Values from experiment

NbCl5 (monoclinic) | measured | heat of fusion 33.9 kJ/mol
CdBr2 | measured | heat of fusion 33.35 kJ/mol
Zn | measured | heat of fusion 7.39 kJ/mol
K2Si2O5 (gamma) | measured | heat of fusion 35.2 kJ/mol
CrCl2 | measured | heat of fusion 45 kJ/mol
AgNO3 | measured | heat of fusion 12.6 kJ/mol
Mg | measured | heat of fusion 8.96 kJ/mol
Mg (hcp) | measured | heat of fusion 8.94 kJ/mol
Co | measured | heat of fusion 16.06 kJ/mol
MnS (Fm-3m, alabandite (B1)) | measured | heat of fusion 26.4 kJ/mol
Zn (P63/mmc, hcp) | measured | heat of fusion 7.385 kJ/mol
PbF2 | measured | heat of fusion 12 kJ/mol
Si (Fd-3m, diamond structure) | measured | heat of fusion 50.208 kJ/mol
C2N2 | measured | heat of fusion 8.62 kJ/mol
Na2Ti2O5 | measured | heat of fusion 109.7 kJ/mol
Ca (β, 1123 K) | measured | heat of fusion 8.661 kJ/mol
TeF4 (difference of sublimation and vaporisation enthalpies) | measured | heat of fusion 26.58 kJ/mol
K | measured | heat of fusion 2.4 kJ/mol
Cu2S | measured | heat of fusion 10.9 kJ/mol
Pr | measured | heat of fusion 6.694 kJ/mol
CaSi (Cmcm, orthorhombic) | measured | heat of fusion 69 kJ/mol
NiSi (orthorhombic) | measured | heat of fusion 43 kJ/mol
Pt | measured | heat of fusion 22.5 kJ/mol
TlCl | measured | heat of fusion 15.9 kJ/mol
Re | measured | heat of fusion 33.4 kJ/mol
TaCl5 | measured | heat of fusion 46.4 kJ/mol
Mn2SiO4 | measured | heat of fusion 94.6 kJ/mol
N2 (solid) | measured | heat of fusion 0.7196 kJ/mol
CO (solid) | measured | heat of fusion 0.8368 kJ/mol
MgF2 | measured | heat of fusion 57.68 kJ/mol
Hg (solid) | measured | heat of fusion 2.343 kJ/mol
Yb (cI) | measured | heat of fusion 7.66 kJ/mol